Experimental results

## Na1.8Ca0.1Fe4.6Mg0.3Si8O22(OH)2 (amphibole, octahedral Fe2+, area fraction 0.19, for Fe, 298 K)
Experimental results
quadrupole splitting: 2.36 mm/s

## FeSiO3 (P21/c, powder, clinoferrosilite, M1 site, Fe2+, for Fe, 298 K)
Experimental results
quadrupole splitting: 2.609 mm/s